Laboratory data

Researchers measured Ba5Zn2Ti3Fe12O31 (18H hexaferrite) and found that its Curie temperature is 310 K.
Researchers measured CuNi0.5Mn1.5O4 (Fd-3m, spinel, ferrimagnetic) and found that its Curie temperature is 150 K.
When Eu3S4 is measured, the Curie temperature is 3.8 K.
When CoS2 is measured, the Curie temperature is 118 K.
When PaCl4 is measured, the Curie temperature is 182 K.
When NpMn2 (polycrystal, Laves phase) is measured, the Curie temperature is 18 K.
When DyCu0.4Zn0.6 is measured, the Curie temperature is 58 K.
Researchers measured Zr0.95Ti0.05Zn2 and found that its Curie temperature is 34 K.